Measured properties

Task: give the experimental result for Zr2Ni (Fd-3m, face-centred cubic, big-cube).
Answer: unit cell a = 12.27 Å

Q: What unit cell has been measured for MnNbOF5(H2O)4 (powder, orthorhombic)?
A: a = 7.62 Å, b = 9.28 Å, c = 10.69 Å.

Q: What unit cell has been measured for HoBa2Cu3O7 (tetragonal 123, oxygen content 7-δ, 20 K)?
A: a = 3.858 Å, c = 11.65 Å.

Q: What unit cell has been measured for Na2Ca2(CO3)3 (shortite, orthorhombic)?
A: a = 4.961 Å, b = 11.03 Å, c = 7.12 Å.